Laboratory data

Experiment gives W5Si3 (tetragonal, T1) a superconducting temperature of 2.84 K.
Experiments find that Bi2Sr2Ca3Cu4O12 (film, 2324, n=4 member) has a superconducting temperature of 90 K.
Experiment gives Nb80Si16B4 (amorphous) a superconducting temperature of 4.7 K.
Experiments find that Gd5Ba7Cu12O26 (Pmm2, maximum Tc, oxygen content 26-δ) has a superconducting temperature of 22 K.
Experiment gives Bi2Sr2CaCu2O8 (Bi-2212, maximum value) a superconducting temperature of 90 K.
Experiments find that K0.33WO3 has a superconducting temperature of 6.3 K.
Experiment gives YBa2Cu4O8 (powder) a superconducting temperature of 82 K.
Experiment gives C (Fd-3m, film, diamond, B-doped, 8.4e21 B per cm3, onset, (111) homoepitaxial) a superconducting temperature of 11.4 K.
Experiment gives Nb3Sn (amorphous, approximate value) a superconducting temperature of 3 K.
Experiments find that HoNi2B2C (I4/mmm, LuNi2B2C type) has a superconducting temperature of 7.5 K.
Experiment gives DyBa2Cu3O7 (ceramic, orthorhombic YBa2Cu3O7 type, zero resistance, oxygen annealed, nominal oxygen content) a superconducting temperature of 91 K.
Experiments find that SmBa2Cu3O6.9 (polycrystal, orthorhombic YBa2Cu3O7-d type, approximate, oxygen deficiency about 0.1) has a superconducting temperature of 92 K.
Experiments find that Tl2Ba2CaCu2O8 (approximate) has a superconducting temperature of 112 K.
Experiment gives YBa2Cu3O7 (123 structure, highest reached) a superconducting temperature of 95 K.
Experiment gives Bi2Sr2CaCu2O8 (Bi-2212, optimum doping, oxygen content slightly off stoichiometric) a superconducting temperature of 95 K.
Experiments find that GeV3 (Pm-3n, Cr3Si type) has a superconducting temperature of 8.2 K.